Reported measurements

As measured, KAl(SO4)2 (at 589 nm, in the basal plane) is found to have a refractive index of 1.5.

SiO2 (amorphous, at 12500 nm, 298 K) was studied experimentally, and its refractive index equals 1.8.

As measured, PbO (litharge, average index) is found to have a refractive index of 2.7.

AlAs (at photon energy near the band gap, 300 K) was studied experimentally, and its refractive index equals 3.2.

NaAlSi2O6 (at 589 nm, jadeite, least principal value) was studied experimentally, and its refractive index equals 1.6.

KAlSi3O8 (P-1, at 589 nm, microcline, greatest principal value) was studied experimentally, and its refractive index equals 1.5.

MgF2 (film, visible region) was studied experimentally, and its refractive index equals 1.4.

Sb2O3 (at 589 nm, valentinite, greatest principal value) was studied experimentally, and its refractive index equals 2.4.

As measured, Li (at 551 nm) is found to have a refractive index of 0.21.

VOSO4(H2O)6 (at 589 nm, stanleyite, middle principal value) was studied experimentally, and its refractive index equals 1.5.

As measured, KH2AsO4 (at 546.1 nm, in the basal plane, 298 K) is found to have a refractive index of 1.6.

PbMoO4 (I41/a, at 643.8 nm, in the basal plane) was studied experimentally, and its refractive index equals 2.4.

As measured, Bi3O(AsO4)2OH (at 589 nm, least principal value) is found to have a refractive index of 2.1.

As measured, Be3Al2Si6O18 (P6/mcc, at 589 nm, beryl, in the basal plane) is found to have a refractive index of 1.6.

As measured, Al2O3 (at 1060 nm) is found to have a refractive index of 1.7.

SrCl2(H2O)2 (at 589 nm, greatest principal value) was studied experimentally, and its refractive index equals 1.6.

As measured, (UO2)2H2(SO4)3(H2O)5 (at 589 nm, greatest principal value) is found to have a refractive index of 1.6.

As measured, TlCl (printed as n_e) is found to have a refractive index of 2.2.

As measured, K2Cu(SO4)2(H2O)6 (P21/c, at 589 nm, cyanochroite, greatest principal value) is found to have a refractive index of 1.5.

As measured, CaSiO3 (at 589 nm, wollastonite, single listed value) is found to have a refractive index of 1.6.

LiAlSiO4 (at 589 nm, hexagonal, a = 5.27 Å cell, in the basal plane) was studied experimentally, and its refractive index equals 1.5.

As measured, Li (at 122.8 nm) is found to have a refractive index of 0.73.

As measured, KAlSi3O8 (at 589 nm, sanidine, greatest principal value) is found to have a refractive index of 1.5.

As measured, LiMnPO4 (Pnma, at 589 nm, lithiophilite, olivine type, natural mineral, greatest principal value) is found to have a refractive index of 1.7.